Values from experiment

According to lab measurements, LaAlO3 (pseudo-cubic cell) has a unit cell of a = 3.79 Å.

According to lab measurements, SrCl2 (cF12) has a unit cell of a = 6.97 Å.

According to lab measurements, CeB6 (Pm-3m, CaB6 type, slightly off-stoichiometric, mean Ce0.99B6 or CeB5.84) has a unit cell of a = 4.14 Å.

According to lab measurements, ZrW2 (Fd-3m, MgCu2 type (C15)) has a unit cell of a = 7.62 Å.

In the laboratory, CaSO3(H2O)0.5 (hannebachite) shows a unit cell of a = 10.66 Å, b = 6.5 Å, c = 9.82 Å.

According to lab measurements, NpBr3 (β, orthorhombic) has a unit cell of a = 12.65 Å, b = 4.11 Å, c = 9.15 Å.

According to lab measurements, CsGa(SO4)2(H2O)12 (alum) has a unit cell of a = 12.43 Å.

According to lab measurements, GdFeO3 (powder, orthorhombic perovskite, Pbnm setting) has a unit cell of a = 5.35 Å, b = 5.62 Å, c = 7.68 Å.

According to lab measurements, Cu0.545Pd0.455 (cubic, 298 K) has a unit cell of a = 2.97 Å.

In the laboratory, Pr2Fe14B (tetragonal R2Fe14B) shows a unit cell of a = 8.82 Å, c = 12.25 Å.

In the laboratory, CaMnSi2O6 (bustamite, triclinic F-centred cell, natural mineral with minor Mg, Zn, Fe) shows a unit cell of a = 15.41 Å, b = 7.16 Å, c = 13.82 Å.

In the laboratory, Mg5Si2O10H2 (hydroxyl chondrodite, monoclinic) shows a unit cell of a = 10.34 Å, b = 4.75 Å, c = 7.91 Å.

According to lab measurements, AgFeS2 (lenaite, tetragonal) has a unit cell of a = 5.64 Å, c = 10.34 Å.

According to lab measurements, C60 (ccp (face-centred cubic), 298 K) has a unit cell of a = 14.2 Å.

According to lab measurements, CoFe (wairauite) has a unit cell of a = 2.86 Å.

In the laboratory, Li2MnSiO4 (orthorhombic Pmn21) shows a unit cell of a = 6.32 Å, b = 5.38 Å, c = 4.97 Å.

According to lab measurements, AlAs (cubic, 300 K) has a unit cell of a = 5.66 Å.

In the laboratory, Ni2(CO3)(OH)2 (nullaginite) shows a unit cell of a = 9.23 Å, b = 12 Å, c = 3.09 Å.

In the laboratory, Ni3N (L'3, subcell) shows a unit cell of a = 2.67 Å, c = 4.31 Å.

In the laboratory, PdTe (P63/mmc, NiAs type) shows a unit cell of a = 4.13 Å, c = 5.67 Å.

In the laboratory, SiO2 (low quartz, 298 K) shows a unit cell of a = 4.91 Å, c = 5.41 Å.

According to lab measurements, KCoF3 (perovskite) has a unit cell of a = 4.07 Å.

In the laboratory, MoN (hexagonal MoN (I)) shows a unit cell of a = 5.72 Å, c = 5.6 Å.

In the laboratory, Al75Pd15Ru10 (2/1 cubic approximant) shows a unit cell of a = 20 Å.

In the laboratory, Tm (P63/mmc, powder, hcp, 293 K) shows a unit cell of c = 5.57 Å.

In the laboratory, CaRh2 (Fd-3m, C15) shows a unit cell of a = 7.53 Å.

In the laboratory, Ga3Zr (I4/mmm, D023) shows a unit cell of a = 3.96 Å, c = 17.44 Å.

In the laboratory, NaSn5Pb13SbTe20 (polycrystal, cubic) shows a unit cell of a = 6.42 Å.

According to lab measurements, Mg12Nd (β, body-centred tetragonal, precipitate in aged Mg alloy) has a unit cell of a = 10.31 Å, c = 5.93 Å.

In the laboratory, LiInP2O7 (monoclinic) shows a unit cell of a = 7.08 Å, b = 8.44 Å, c = 4.91 Å.

According to lab measurements, Ga41V8 (R-3, Ga41V8 type) has a unit cell of a = 13.94 Å, c = 14.89 Å.

According to lab measurements, InVSe2O8 has a unit cell of a = 4.63 Å, b = 6.91 Å, c = 10.51 Å.